- Al2O3 (ceramic, 99.5% alumina, 1.28 mm thick): breakdown field (measured) 0.18 MV/cm
- SiO (film): breakdown field (measured) 2.95 MV/cm
- Al2O3 (ceramic, 99.9% pure, average RMS at 60 Hz): breakdown field (measured) 0.091 MV/cm
- NaCl (optical-frequency field, bulk, uncertain up to 50%): breakdown field (measured) 7.3 MV/cm
- Ta2O5 (film): breakdown field (measured) 4 MV/cm
- Si (1e+15 carriers per cm³, critical junction field, lightly doped side of p-n junction): breakdown field (measured) 0.3 MV/cm
- SiO2 (amorphous, film, plasma oxide): breakdown field (measured) 10 MV/cm
- HfO2 (film): breakdown field (measured) 3 MV/cm
- Hf0.5Zr0.5O2 (film, 41.0 nm thick, TaN electrodes): breakdown field (measured) 2.85 MV/cm
- Ta2O5 (film, film with permittivity 23.4): breakdown field (measured) 3.5 MV/cm
- SiO (amorphous, film, evaporated, about 22000 A thick, maximum dielectric strength, 298 K): breakdown field (measured) 1.97 MV/cm
- SrBi2Ta2O9 (film, approximate, typical thickness 25 nm): breakdown field (measured) 2 MV/cm